Measured properties

H2O (ice I, 270 K) by measurement -> elastic constant C11 14 GPa
(Fe0.36Mg0.61Ca0.02)3Al2Si3O12 (Ia-3d, garnet) by measurement -> elastic constant C11 292 GPa
KH2PO4 (tetragonal) by measurement -> elastic constant C11 71 GPa
InSb (F-43m, zincblende, 298 K) by measurement -> elastic constant C11 67 GPa
BaF2 (frankdicksonite, 298 K) by measurement -> elastic constant C11 91 GPa
Gd3Ga5O12 (Ia-3d, garnet) by measurement -> elastic constant C11 287 GPa
CdSe (P63mc, wurtzite, adiabatic, 298 K) by measurement -> elastic constant C11 75 GPa
KCl (adiabatic, 4 K) by measurement -> elastic constant C11 48 GPa